Reported measurements

composition, source, Poisson's ratio
CaSO4 (anhydrite), measured, 0.28